Experimental results

| compound | density [g/cm³], lab-measured |
|---|---|
| CaSO4 (anhydrite, pigment, specific gravity) | 2.9 |
| Se (hexagonal (grey, metallic)) | 4.8 |
| KAlSi3O8 (potassium feldspar) | 2.6 |
| BiFe0.95Zr0.05O3 (R3c, ceramic, R3c distorted perovskite, hexagonal axes, X-ray density, 298 K) | 8.4 |
| NaH2AsO4(H2O) | 2.7 |
| AgI (hexagonal) | 5.7 |
| Al2SiO5 (kyanite) | 3.7 |
| Ca4La6(SiO4)6(OH)2 (britholite (apatite group, hexagonal)) | 4.7 |
| Ce2O3 (hexagonal) | 6.9 |
| Ca2Mg5Si8O22F2 (C2/m, fluor-tremolite, 293 K) | 3 |
| YS | 4.8 |
| Na2Cr2O7(H2O)2 (298 K) | 2.3 |
| TlErSe2 (monoclinic) | 7.6 |
| TlNO3 (γ, orthorhombic, 295 K) | 5.6 |
| Pb8O2Zn(OH)6(S2O3)4(H2O)2 (hydroredmondite, monoclinic) | 5.1 |
| Ag3PO4 (298 K) | 6.4 |
| Ca5(PO4)3Cl (chlorapatite) | 3.2 |
| Ba3NaSi2B6O13(OH)7 (garrelsite) | 3.7 |
| Cr (Im-3m, bcc, 293 K) | 7.2 |
| Cu2S (high-digenite (Cu2S I, cubic), 738 K) | 5.6 |
| Ba3ZnTa2O9 (ceramic, perovskite, sintered ceramic, 1650 C, 2 h) | 7.9 |
| SiO2 (amorphous, film, LPCVD from TEOS + O2 at 700 C) | 2.2 |
| CaLu2Te4 (CaHo2Se4 type, rhombohedral) | 6.4 |
| K4(UO2)(CO3)3 (C2/c, agricolaite, calculated from X-ray cell) | 3.5 |